[experimental] BiFe0.99Zn0.01O3 (R3c, film, distorted perovskite R3c, 2p3/2, fitted Fe2+ component, annealed in O2, for Fe): core-level binding energy = 709.35 eV
[experimental] I (4d, for I): core-level binding energy = 50 eV
[experimental] Ge (L1 (2s), for Ge): core-level binding energy = 1414 eV
[experimental] Ce2O3 (O 1s, average of database entries, for O): core-level binding energy = 529.7 eV